MgO (mean up to 1000 C) | experimental | linear thermal expansion coefficient 13 10⁻⁶/K
Pd (approximate, 273 to 1273 K) | experimental | linear thermal expansion coefficient 14 10⁻⁶/K
Y2W3O12 (average linear, anisotropic material, 15 to 1373 K) | experimental | linear thermal expansion coefficient -7 10⁻⁶/K
MoS2 (hexagonal, in the basal plane, 300 to 1000 K) | experimental | linear thermal expansion coefficient 1.9 10⁻⁶/K